formula	standard entropy (measured) [J/(mol K)]
U (III, 298 K)	50
CaS (298 K)	56
TeO3 (298 K)	63
CaB2O4 (orthorhombic, 298 K)	105
TeO2 (298 K)	74
CaTiSiO5 (298.15 K)	129
Li2CO3 (C2/c, monoclinic, 298 K)	90
CuS (hexagonal, 298 K)	66